Values from experiment

## Sn (I41/amd, white tin, 273 K)
Measured results
resistivity: 10 μΩ cm

## Pd (electrical conductivity, 873 K)
Measured results
resistivity: 30 μΩ cm

## Mg2Cu (printed as conductivity, 298 K)
Measured results
resistivity: 12 μΩ cm

## YBa2Cu3O7 (film, at 87 GHz; oxygen content 7-δ, δ not stated; unirradiated epitaxial film, in the basal plane, 100 K)
Measured results
resistivity: 72 μΩ cm

## Ag0.7978Pd0.2022 (350 K)
Measured results
resistivity: 10 μΩ cm

## NbN (approximate value)
Measured results
resistivity: 50 μΩ cm

## Os (P63/mmc, hcp, 273 K)
Measured results
resistivity: 8.8 μΩ cm

## TiN (film, typical value, epitaxial film, 298 K)
Measured results
resistivity: 20 μΩ cm

## Y0.88Ca0.12Ba2Cu3O6.785 (along c, 250 K)
Measured results
resistivity: 6340 μΩ cm

## Ni0.99Fe0.01 (77 K)
Measured results
resistivity: 1.4 μΩ cm

## Gd4Sb3 (anti-Th3P4 type (anti D7_3))
Measured results
resistivity: 220 μΩ cm

## Mn3B4 (293 K)
Measured results
resistivity: 62 μΩ cm

## Al69.4Pd21.2Re9.4 (icosahedral quasicrystal, 298 K)
Measured results
resistivity: 10500 μΩ cm

## Ag42.5In42.5Yb15 (icosahedral quasicrystal, electrical conductivity, 298 K)
Measured results
resistivity: 195 μΩ cm

## Ru (polycrystal, 78.2 K)
Measured results
resistivity: 1.3 μΩ cm

## Ti (P63/mmc, hcp (α), in the basal plane, 500 K)
Measured results
resistivity: 78 μΩ cm

## Cu2SnTe3 (p-type sample, 300 K)
Measured results
resistivity: 71 μΩ cm

## Mg (P63/mmc, hcp)
Measured results
resistivity: 4.6 μΩ cm

## W (346 K)
Measured results
resistivity: 6.8 μΩ cm

## Cd (P63/mmc, close-packed hexagonal, 273 K)
Measured results
resistivity: 6.8 μΩ cm

## Ag0.798Pd0.202 (80 wt% Ag, 100 K)
Measured results
resistivity: 8.9 μΩ cm

## Cu (commercial purity)
Measured results
resistivity: 1.7 μΩ cm

## Pt0.899Ir0.101 (alloy wire, composition converted from percent taken as weight, 293 K)
Measured results
resistivity: 24 μΩ cm

## CoSi2 (film, approximate lowest value, solid-state reaction film)
Measured results
resistivity: 15 μΩ cm

## Pu (monoclinic, 273 K)
Measured results
resistivity: 146 μΩ cm

## TiSi2 (film, sputtered Ti on Si, vacuum annealed 800 C 60 min)
Measured results
resistivity: 16 μΩ cm

## Ru (273 K)
Measured results
resistivity: 6.7 μΩ cm

## Ag (printed as conductivity, 293 K)
Measured results
resistivity: 1.7 μΩ cm

## Li (Im-3m, bcc, 273 K)
Measured results
resistivity: 8.5 μΩ cm

## Mg (along c, 500 K)
Measured results
resistivity: 6.9 μΩ cm

## Cu0.8701Pd0.1299 (273 K)
Measured results
resistivity: 12 μΩ cm

## W (conductivity, 293 K)
Measured results
resistivity: 6.2 μΩ cm